Al3Mn (orthorhombic) | experimental | unit cell b = 12.47 Å